Laboratory data

YAlO3 (laser crystal, Nd-doped) by measurement -> density 5.35 g/cm³